Reported measurements

Q: What hyperfine field has been measured for EuB6 (powder, for Eu, 4.2 K)?
A: 308 kOe.

Q: What hyperfine field has been measured for FeGe (cubic, for Fe, 80 K)?
A: 110 kOe.

Q: What hyperfine field has been measured for Fe (dilute implanted impurity, substitutional site (129Te source), for I)?
A: 1152 kOe.

Task: give the experimental result for Fe(OH)3 (site 1 of two about equally occupied sites, for Fe, 4.2 K).
Answer: hyperfine field 486 kOe

Q: What hyperfine field has been measured for Fe (bcc, for Fe, 298 K)?
A: 330.4 kOe.

Q: What hyperfine field has been measured for SrRuO3 (for Ru, 4.2 K)?
A: 352 kOe.

Q: What hyperfine field has been measured for Eu2TiO4 (I4/mmm, K2NiF4 type, extrapolated to 0 K, for Eu, 0 K)?
A: 305 kOe.

Task: give the experimental result for GdFe2 (Fd-3m, polycrystal, MgCu2 type, Fe site 2, easy direction [110], for Fe, 78 K).
Answer: hyperfine field 225 kOe

Task: give the experimental result for Pr2Fe17 (9d3 site, for Fe, 85 K).
Answer: hyperfine field 306 kOe

Q: What hyperfine field has been measured for CoFe2O4 (Fd-3m, inverse spinel, octahedral B site, for Fe, 90 K)?
A: 540 kOe.

Task: give the experimental result for HoFe2H2 (powder, Fe site with 3 H nearest neighbours, for Fe).
Answer: hyperfine field 174 kOe

Task: give the experimental result for Gd (field negative in sign, for Gd).
Answer: hyperfine field 324 kOe

Task: give the experimental result for YBa2Cu3O6.1 (polycrystal, tetragonal, dilute 57Co/57Fe probe on Cu(2) site, for Fe, 77 K).
Answer: hyperfine field 500 kOe

Q: What hyperfine field has been measured for Fe2O3 (alpha, at Sn impurity nuclei, for Sn, 80 K)?
A: 130 kOe.

Q: What hyperfine field has been measured for LaFeO3 (supertransferred field at dilute Sn4+ impurity, 0 K value, for Sn)?
A: 256 kOe.

Task: give the experimental result for Pd2MnSb (Sb site, for Sb, 100 K).
Answer: hyperfine field 579 kOe

Task: give the experimental result for Yb6Fe23 (Fm-3m, Th6Mn23 type, d site, for Fe, 16 K).
Answer: hyperfine field 270 kOe

Q: What hyperfine field has been measured for Ni (dilute Co impurity in ferromagnetic Ni; field is negative, for Co)?
A: 118 kOe.

Task: give the experimental result for Cr1.8Fe0.2O3 (R-3c, corundum, for Fe, 77 K).
Answer: hyperfine field 410 kOe

Task: give the experimental result for Fe3O4 (magnetite, lower-field sextet; mineral in coal sample, for Fe, 298 K).
Answer: hyperfine field 463 kOe

Q: What hyperfine field has been measured for Fe79P16B5 (amorphous, average of field distribution, epsilon-type short-range order, for Fe, 300 K)?
A: 248 kOe.

Task: give the experimental result for La2CuO4 (approximate, antiferromagnetic state, for Cu, 1.3 K).
Answer: hyperfine field 78 kOe

Q: What hyperfine field has been measured for Fe2O3 (powder, maghemite, tetrahedral A site, 60 kOe applied field subtracted, for Fe, 4.2 K)?
A: 521 kOe.

Q: What hyperfine field has been measured for Fe3O4 (Fd-3m, spinel, tetrahedral Fe3+, for Fe, 298 K)?
A: 494 kOe.